Q: What stacking-fault energy has been measured for Zn ((001) face, hcp, I1 type basal fault)?
A: 0.14 J/m².

Task: give the experimental result for Si.
Answer: stacking-fault energy 0.051 J/m²

Task: give the experimental result for Pd (Fm-3m, fcc).
Answer: stacking-fault energy 0.18 J/m²

Q: What stacking-fault energy has been measured for Cu0.900Al0.100 (4.5 wt% Al)?
A: 0.005 J/m².